Values from experiment

composition, source, static permittivity
"Al2O3 (ceramic, 99% pure, at 10 GHz, 773 K)", measured, 9.86
"CaBi4Ti4O12 (ceramic, Aurivillius)", measured, 150
"Al2O3 (ceramic, 99% pure, at 1 MHz, 773 K)", measured, 11.1
NaBr, measured, 5.99
"Sr(Tb0.5Nb0.5)O3 (ceramic, at microwave frequency)", measured, 34
"BN (F-43m, cubic)", measured, 7
"Na0.5Sm0.5Ti0.99Cr0.005Nb0.005O3 (ceramic, orthorhombic perovskite, microwave frequency, sintered 1450 C 2 h in air)", measured, 104.3
"SnO2 (cassiterite, natural mineral grains)", measured, 14
"NiO (temperature doubtful, printed as about 20 K)", measured, 12.6
"Li3(Mg0.95Ca0.05)2NbO6 (ceramic, at microwave frequency)", measured, 15.62
"Ba0.9Sr2.1ZnNb2O9 (ceramic, at 10 GHz)", measured, 40
"Ca5(PO4)3OH (hydroxyapatite, synthetic sample, 298 K)", measured, 7.47
"Ba0.9925(Mg0.33Ta0.67)O3 (ceramic, microwave dielectric ceramic)", measured, 24.7
RbF (300 K), measured, 6.497
"Al2O3 (R-3c, ruby, ruby, lightly Cr-doped, along c, 298 K)", measured, 11.3
LiNbO3 (for 128° Y-X SAW cut), measured, 35